Experiment gives Mg(NO3)2(H2O)6 (hydrate loses water, 6 to 4) a melting point of 90 °C. Experiment gives KAlSi3O8 (orthoclase, incongruent) a melting point of 1150 °C. Experiments find that W2C (hexagonal) has a melting point of 2850 °C. Experiment gives GeSe (β, incongruent) a melting point of 675 °C. Experiments find that BaHg2 (congruent) has a melting point of 726 °C. Experiments find that NH4HF2 (orthorhombic) has a melting point of 125 °C. Experiments find that Pd0.3Ag0.7 has a melting point of 1150 °C. Experiment gives TiO2 (P42/mnm, rutile, in air, slightly reduced to TiO1.996) a melting point of 1830 °C.